compound & method & elastic constant C11 [GPa] \\
\hline
GaSb & experiment & 88 \\
Cu0.96Zn0.04 (α) & experiment & 163 \\
CdS (P63mc, greenockite, constant electric field, 298 K) & experiment & 83 \\
ZnO & experiment & 209 \\
MgAl5.2O8.8 (Fd-3m, spinel, 298 K) & experiment & 299 \\
Cd0.7Mn0.3Te (F-43m, zincblende) & experiment & 52 \\
Pt (cubic) & experiment & 347 \\
ZnS (cubic, 93 K) & experiment & 106 \\
Ti0.720Nb0.201Ta0.046Zr0.033 (Im-3m, β (bcc), composition converted from wt%) & experiment & 128 \\
YBa2Cu3O7 (oxygen content 7-x) & experiment & 231 \\
Mg1.826Fe0.162SiO4 (olivine, 298 K) & experiment & 324 \\
Si (Fd-3m, diamond, pure) & experiment & 166 \\
SrF2 (Fm-3m, fluorite, 77 K) & experiment & 128 \\
Fe (α, 298 K) & experiment & 241 \\
Mo (Im-3m, bcc, adiabatic, 298 K) & experiment & 441 \\
ZnO (P63mc, zincite, 298 K) & experiment & 209 \\
C (Fd-3m, diamond, isotopically pure 12C (13C fraction 0.0)) & experiment & 1080 \\
CsBr (adiabatic, 298 K) & experiment & 30 \\
NaBr (298 K) & experiment & 40 \\
BaTiO3 (ceramic, poled ceramic, 3 along poling axis) & experiment & 150 \\
C (hexagonal) & experiment & 1160 \\
Te (293 K) & experiment & 36 \\
Mg2SiO4 (Fd-3m, ringwoodite (γ)) & experiment & 327 \\
NaI (cubic, 300 K) & experiment & 30 \\